Ge (Fd-3m, diamond) | experimental | bulk modulus 76 GPa
Fe2O3 (R-3c, hematite, adiabatic) | experimental | bulk modulus 206.6 GPa
BaS (6-coordinate) | experimental | bulk modulus 55.1 GPa
MgTi2O5 (Cmcm, karrooite, pseudobrookite type, disordered cations, isothermal, K' fixed at 4) | experimental | bulk modulus 158 GPa
CaMgSiO4 (monticellite, 300 K) | experimental | bulk modulus 113 GPa
ZrO2 (OII) | experimental | bulk modulus 316 GPa
Ti3GeC2 | experimental | bulk modulus 179 GPa
BN (cubic) | experimental | bulk modulus 377 GPa
SiC (ceramic) | experimental | bulk modulus 226 GPa
CoP3 (Im-3, skutterudite) | experimental | bulk modulus 152 GPa
Al2Si2O5(OH)4 (kaolinite) | experimental | bulk modulus 47.9 GPa
Fe (298 K) | experimental | bulk modulus 164 GPa
Au (polycrystal, adiabatic, polycrystalline average, 298 K) | experimental | bulk modulus 172 GPa
C (graphite, crystalline graphite) | experimental | bulk modulus 34 GPa
SrTe | experimental | bulk modulus 40 GPa
B2O3 (amorphous, 293 K) | experimental | bulk modulus 12.1 GPa
MgSiO3 (perovskite, single-crystal and polycrystalline samples) | experimental | bulk modulus 253 GPa
CaMoO4 (Reuss value from single-crystal elastic constants, 298 K) | experimental | bulk modulus 80.5 GPa
Zn (P63/mmc, hcp) | experimental | bulk modulus 58.6 GPa
C (diamond) | experimental | bulk modulus 440 GPa
Y3Fe5O12 (Ia-3d, garnet, cubic, adiabatic, from single-crystal elastic constants, 293 K) | experimental | bulk modulus 163.97 GPa
V (cubic, from single-crystal elastic constants, 300 K) | experimental | bulk modulus 155.1 GPa
Ga | experimental | bulk modulus 58.8 GPa
Mg (P63/mmc, hcp) | experimental | bulk modulus 35.43 GPa
NaI (Fm-3m, NaCl structure, 298 K) | experimental | bulk modulus 15.95 GPa
MnCl2 | experimental | bulk modulus 17.8 GPa
SrF2 (Fm-3m, fluorite, mean cation polyhedral modulus, equals crystal's by symmetry) | experimental | bulk modulus 70 GPa
As4S3 (β, isothermal, 298 K) | experimental | bulk modulus 17 GPa
MgSiO3 (R-3, akimotoite, isothermal, from P-V-T fit) | experimental | bulk modulus 210 GPa
PbSe | experimental | bulk modulus 50 GPa
NaCl (adiabatic) | experimental | bulk modulus 23.8 GPa
CaTiO3 (Pnma, GdFeO3-type perovskite, isothermal, from high-pressure compression) | experimental | bulk modulus 171 GPa